{"formula": "Al2O3 (ceramic, 99.7% Al2O3 substrate)", "source": "experimental", "linear thermal expansion coefficient [10⁻⁶/K]": 5}
{"formula": "LaGaO3 (orthorhombic perovskite)", "source": "experimental", "linear thermal expansion coefficient [10⁻⁶/K]": 9}
{"formula": "Be (polycrystal, grades I-70-H and I-220-H, 298 K)", "source": "experimental", "linear thermal expansion coefficient [10⁻⁶/K]": 11.3}
{"formula": "BeAl2O4 (chrysoberyl, along b, 298 K)", "source": "experimental", "linear thermal expansion coefficient [10⁻⁶/K]": 5.81}
{"formula": "GaP (cubic, 300 K)", "source": "experimental", "linear thermal expansion coefficient [10⁻⁶/K]": 4.7}
{"formula": "Ni (LIGA electrodeposited, 400 um thick, 296 K)", "source": "experimental", "linear thermal expansion coefficient [10⁻⁶/K]": 14}
{"formula": "Lu2O3 (Ia-3, bixbyite)", "source": "experimental", "linear thermal expansion coefficient [10⁻⁶/K]": 6.8}
{"formula": "Th0.9Eu0.1O1.95 (293 to 1473 K)", "source": "experimental", "linear thermal expansion coefficient [10⁻⁶/K]": 9.41}
{"formula": "Al6Si2O13 (orthorhombic, along b, 573 to 1173 K)", "source": "experimental", "linear thermal expansion coefficient [10⁻⁶/K]": 7}
{"formula": "SiO2 (polycrystal, quartz, 293 to 873 K)", "source": "experimental", "linear thermal expansion coefficient [10⁻⁶/K]": 23.7}
{"formula": "MgTi2O5 (pseudobrookite, Cmcm setting, along b, 293 to 1293 K)", "source": "experimental", "linear thermal expansion coefficient [10⁻⁶/K]": 10.8}
{"formula": "LiAlSi3O8 (polycrystal, 293 to 873 K)", "source": "experimental", "linear thermal expansion coefficient [10⁻⁶/K]": 0.16}
{"formula": "Al (rolled, 293 K)", "source": "experimental", "linear thermal expansion coefficient [10⁻⁶/K]": 23.2}
{"formula": "Ni (298 to 873 K)", "source": "experimental", "linear thermal expansion coefficient [10⁻⁶/K]": 15.5}
{"formula": "HfO2 (monoclinic, along b, 301 to 970 K)", "source": "experimental", "linear thermal expansion coefficient [10⁻⁶/K]": 1.3}
{"formula": "BeO (ceramic)", "source": "experimental", "linear thermal expansion coefficient [10⁻⁶/K]": 5.6}
{"formula": "Si3N4 (β)", "source": "experimental", "linear thermal expansion coefficient [10⁻⁶/K]": 2.25}
{"formula": "MgO (ceramic, 293 to 773 K)", "source": "experimental", "linear thermal expansion coefficient [10⁻⁶/K]": 11.6}
{"formula": "SiO2 (amorphous, vitreous silica, 223 to 298 K)", "source": "experimental", "linear thermal expansion coefficient [10⁻⁶/K]": 0.6}
{"formula": "BN (F-43m, cubic (zincblende), 600 K)", "source": "experimental", "linear thermal expansion coefficient [10⁻⁶/K]": 3.23}
{"formula": "ZrO2 (tetragonal)", "source": "experimental", "linear thermal expansion coefficient [10⁻⁶/K]": 10.4}
{"formula": "BaZrO3", "source": "experimental", "linear thermal expansion coefficient [10⁻⁶/K]": 7.9}
{"formula": "TiO2 (P42/mnm, ceramic, rutile, fully dense sintered, 298 to 1273 K)", "source": "experimental", "linear thermal expansion coefficient [10⁻⁶/K]": 9}
{"formula": "Y3Al5O12 (garnet)", "source": "experimental", "linear thermal expansion coefficient [10⁻⁶/K]": 6.7}
{"formula": "Al (slope at 0 C from quadratic length fit, 273 K)", "source": "experimental", "linear thermal expansion coefficient [10⁻⁶/K]": 22}
{"formula": "Ba (bcc, 273 to 373 K)", "source": "experimental", "linear thermal expansion coefficient [10⁻⁶/K]": 18}
{"formula": "PbMoO4 (along a)", "source": "experimental", "linear thermal expansion coefficient [10⁻⁶/K]": 8.7}
{"formula": "Sb (R-3m, rhombohedral)", "source": "experimental", "linear thermal expansion coefficient [10⁻⁶/K]": 10.88}
{"formula": "NaF", "source": "experimental", "linear thermal expansion coefficient [10⁻⁶/K]": 33}
{"formula": "HfC (mean over a temperature range)", "source": "experimental", "linear thermal expansion coefficient [10⁻⁶/K]": 6.6}
{"formula": "BeO (ceramic, 99% beryllia, 298 to 673 K)", "source": "experimental", "linear thermal expansion coefficient [10⁻⁶/K]": 7.5}
{"formula": "BaNdCo1.8Fe0.2O6 (double perovskite, oxygen-deficient (O6-delta), high-temperature range, may include chemical expansion, 623 to 1273 K)", "source": "experimental", "linear thermal expansion coefficient [10⁻⁶/K]": 21.9}